Laboratory data

[lab-measured] Pb(Co0.33Ta0.67)O3 (perovskite): ferroelectric Curie temperature = -140 °C
[lab-measured] BaTiO3 (cubic-to-tetragonal transition): ferroelectric Curie temperature = 130 °C
[lab-measured] Sr0.75Ba0.25Nb2O6 (tungsten bronze): ferroelectric Curie temperature = 56 °C
[lab-measured] (Gd0.8Nd0.2)2(MoO4)3: ferroelectric Curie temperature = 159 °C
[lab-measured] K2Zn2(SO4)3 (paraelectric phase I to ferroelectric phase II): ferroelectric Curie temperature = -135 °C
[lab-measured] Bi0.5Na0.5TiO3 (ceramic, perovskite, rhombohedral): ferroelectric Curie temperature = 320 °C
[lab-measured] LiNbO3: ferroelectric Curie temperature = 1198 °C
[lab-measured] K0.99Li0.01Ta0.62Nb0.38O3 (perovskite): ferroelectric Curie temperature = -3 °C